Measured properties

- HgO (Pnma, montroydite, synthetic): density (measured) 11.2 g/cm³
- LiMn2O4 (spinel): density (measured) 4.28 g/cm³
- AgI (298 K): density (measured) 5.71 g/cm³
- GeSe2.3 (amorphous, 293 K): density (measured) 4.34 g/cm³
- CaZn(CO3)2 (R-3, minrecordite, calculated from measured cell): density (measured) 3.445 g/cm³
- BeMg3Al8O16 (taaffeite, natural gem, Burma, specific gravity): density (measured) 3.59 g/cm³
- Ca4(SiO4)(SO4)Cl2 (orthorhombic, calculated from X-ray cell): density (measured) 2.9 g/cm³
- In2I4 (298 K): density (measured) 4.7 g/cm³